formula, source, heat of fusion [kJ/mol]
P4S3, lab-measured, 3.68
AlCl3, lab-measured, 35.4
Nd, lab-measured, 7.2
Li2SO4, lab-measured, 7.5
COCl2 (II), lab-measured, 5.59
"Zn (P63/mmc, hcp)", lab-measured, 7.322
Eu, lab-measured, 8.37
K2SO4 (I), lab-measured, 36.65
CuCl, lab-measured, 7.5
InBr3, lab-measured, 26
Zn, lab-measured, 7.123
Sb, lab-measured, 19.7
PuBr3, lab-measured, 55.2
CsHF2, lab-measured, 3.1
"Fe2SiO4 (Pnma, fayalite)", lab-measured, 92.18
PH3 (I), lab-measured, 1.13
K2S, lab-measured, 16.2
Ta, lab-measured, 36.57
Y2O3, lab-measured, 84
ReF6, lab-measured, 4.635
HCl (solid), lab-measured, 2.02
CSe2, lab-measured, 6.4
H2SO4, lab-measured, 9.87
CuCl, lab-measured, 10.96